SiO2 (low (α) cristobalite) by measurement -> density 2.32 g/cm³
Mg7Al18Si3O40 (sapphirine) by measurement -> density 3.505 g/cm³
Sn (β, white) by measurement -> density 7.31 g/cm³
Cu2CdSnTe4 (tetragonal, calculated from lattice parameters) by measurement -> density 6.1318 g/cm³
LiF (293 K) by measurement -> density 2.6 g/cm³
Ca2Al(OH)6(CO3)0.25(OH)0.5(H2O)2 (R-3c, hemicarboaluminate) by measurement -> density 1.9 g/cm³
Nd (hcp) by measurement -> density 6.98 g/cm³
Cu3AsS4 (enargite, specific gravity of natural mineral) by measurement -> density 4.4 g/cm³
AlN (theoretical full density) by measurement -> density 3.26 g/cm³
PbAl2Si2O8 (triclinic lead feldspar) by measurement -> density 4.093 g/cm³
CaMg(CO3)2 (R-3, dolomite, from specific gravity) by measurement -> density 2.85 g/cm³
Ir3Si by measurement -> density 18.511 g/cm³
Cu2(OH)AsO4 (P212121, olivenite) by measurement -> density 4.54 g/cm³
Na2B4O7(H2O)10 (borax, specific gravity) by measurement -> density 1.7 g/cm³
Mg2SiO4 (Imma, wadsleyite, X-ray density) by measurement -> density 3.4729 g/cm³
Cu11In9 (C2/m, CuAl type, X-ray density) by measurement -> density 8.61 g/cm³
XeRuF11 (298 K) by measurement -> density 3.79 g/cm³
U (P42/mnm, β (tetragonal), high-temperature phase, stable 667-774 C) by measurement -> density 18.11 g/cm³
Cu(UO2)2(PO4)2(H2O)8 (P4/nmm, metatorbernite, natural crystal) by measurement -> density 3.7 g/cm³
Cu5.976Hg0.972SiSe6 (cubic, calculated from X-ray lattice parameters) by measurement -> density 6.5408 g/cm³
Fe3O4 (magnetite, rounded specific gravity of mineral) by measurement -> density 5.2 g/cm³
K3Sb (Fm-3m, cubic, BiF3 type) by measurement -> density 2.59 g/cm³
MnO (manganosite) by measurement -> density 5.366 g/cm³
NiLi2F4 (Fd-3m, inverse spinel) by measurement -> density 3.44 g/cm³
Ca1.55Sm0.45MnO4 (orthorhombic) by measurement -> density 4.86 g/cm³
Cu4SnS6 (erazoite, calculated from X-ray cell, natural mineral) by measurement -> density 4.53 g/cm³
Zn(OH)2 by measurement -> density 3.1 g/cm³
CaNi(CN)4(H2O)5 (orthorhombic) by measurement -> density 1.83 g/cm³
Pb2Cu(CrO4)(AsO4)(OH) (fornacite, given as specific gravity) by measurement -> density 6.27 g/cm³
ZrC (NaCl type) by measurement -> density 6.73 g/cm³
ICl3 (P-1, 288 K) by measurement -> density 3.1107 g/cm³
CdO (Fm-3m, powder, NaCl type, 305 K) by measurement -> density 8.238 g/cm³